Reported measurements

compound	core-level binding energy (measured) [eV]
LiNi0.33Co0.33Mn0.33O2 (R-3m, powder, α-NaFeO2 type, 2p3/2, for Ni)	854.6
Sn (4d3/2, for Sn)	24.9
Cs11O3Rb7 (4s, for Cs)	232.2
Cu2ZnSnS4 (film, 2p3/2; grown by SILAR, for Zn)	1022.1
NH4NO3 (solid, N 1s, for N)	406
Cs11O3Rb7 (4p1/2, for Rb)	16.2
SiO2 (amorphous, film, 2p, component for 144 deg Si-O-Si angle, film on Si, for Si)	103.02
ZrVCrH4.4 (2p, relative to Fermi level, for V)	512.8